Si (intrinsic, for Ga) by measurement -> activation energy of diffusion 3.7 eV